Measured properties

When Np (β, tetragonal, phase stable 553-850 K) is measured, the density is 19.36 g/cm³.
When Ba2Fe14O22 (Y-type, X-ray density) is measured, the density is 5.39 g/cm³.
Researchers measured Hg3Se2Cl2 (cubic) and found that its density is 7.65 g/cm³.
When Ti0.47V0.53 (β (bcc)) is measured, the density is 5.328 g/cm³.
Researchers measured Gd3(BO3)2F3 (C2/c, X-ray density, 293 K) and found that its density is 6.628 g/cm³.
Researchers measured FeOOH (α, goethite) and found that its density is 4.26 g/cm³.
When LiF (Fm-3m) is measured, the density is 2.657 g/cm³.
Researchers measured Pu (Im-3m, ε, bcc, high-temperature phase, true measurement temperature unclear) and found that its density is 16.48 g/cm³.
Researchers measured NaAlSi3O8 (P-1, albite, natural, Ab 96.4 mol%) and found that its density is 2.6266 g/cm³.
Researchers measured Mg2SiO4 (forsterite) and found that its density is 3.3 g/cm³.
When Sm2(SO4)3 (sample not very pure, 296 K) is measured, the density is 4.059 g/cm³.
When AgTe (empressite, calculated from cell) is measured, the density is 7.61 g/cm³.